Values from experiment

According to lab measurements, Se (polycrystal, for Ge) has an activation energy of diffusion of 9.2 kcal/mol. In the laboratory, V (Im-3m, bcc, for V, 1633 to 2103 K) shows an activation energy of diffusion of 94 kcal/mol. According to lab measurements, Zn (for Zn, along c, 593 to 688 K) has an activation energy of diffusion of 22 kcal/mol. According to lab measurements, NaAlSi3O8 (albite, Ab 98.6 composition, for O) has an activation energy of diffusion of 37 kcal/mol. In the laboratory, Nb0.1Ti0.9 (polycrystal, for U, 1173 to 1673 K) shows an activation energy of diffusion of 44 kcal/mol. In the laboratory, ZrN0.95 (Fm-3m, polycrystal, rock-salt, for C, 2303 to 2963 K) shows an activation energy of diffusion of 92 kcal/mol. According to lab measurements, Zn (for Cd, in the basal plane, 497 to 689 K) has an activation energy of diffusion of 20 kcal/mol. According to lab measurements, Cd (alloy initially 4 at% Hg, for Hg, 429 to 475 K) has an activation energy of diffusion of 20 kcal/mol. In the laboratory, Fe (with 0.7% Mo, for Mo, 1023 to 1148 K) shows an activation energy of diffusion of 75 kcal/mol. In the laboratory, Au (self-diffusion, average of experimental values, for Au) shows an activation energy of diffusion of 42 kcal/mol. In the laboratory, Cu (polycrystal, for Ga, 1153 to 1353 K) shows an activation energy of diffusion of 46 kcal/mol. According to lab measurements, Co0.8Ni0.2 (polycrystal, ferromagnetic region, for Co, 1118 to 1321 K) has an activation energy of diffusion of 74 kcal/mol.